| compound | ferroelectric Curie temperature [°C], measured |
|---|---|
| Pb1.1Ti0.1Nb1.9O6 (ceramic, orthorhombic tungsten bronze, approximate value) | 560 |
| (K0.5Na0.5NbO3)0.91(AgSbO3)0.09 (0.75 mol% MnO2 added) | 215 |
| Pb(Zr0.53Ti0.47)O3 (ceramic, sol-gel) | 396 |
| SbSI | 15.7 |
| BaTiO3 (P4mm, tetragonal, approximate, tetragonal to cubic transition) | 130 |
| Pb(Zn0.33Nb0.67)O3 | 140 |
| (KNbO3)0.313(LiNbO3)0.093(BaNb2O6)0.594 (tetragonal tungsten bronze) | 457 |
| Sr0.75Ba0.25Nb2O6 (tungsten bronze) | 60 |
| KNbO3 (approximate) | 435 |
| BaBi2Ta2O9 (layer-perovskite, diffuse phase transition) | 110 |
| PbNb2O6 (ceramic, about 93% dense, sintered at 1250 C) | 534 |
| K0.287Na0.691Li0.022Nb0.870Ta0.063Sb0.067O3 | 279 |